Experimental results

Experiments find that Si (Fd-3m, diamond structure, acceptor, approximate, for B) has a defect level above the valence band of 0.045 eV.

Experiments find that GaAs (film, hole trap H5, DLTS activation energy, Be-doped p-type layer in InGaAs/GaAs heterostructure, for threading dislocation) has a defect level above the valence band of 0.88 eV.